Reported measurements

SiO2 (quartz) by measurement -> Knoop hardness 7.1 GPa
B6O by measurement -> Knoop hardness 30 GPa